Experimental results

composition & method & resistivity [μΩ cm] \\
\hline
Po (α, 273 K) & experiment & 40 \\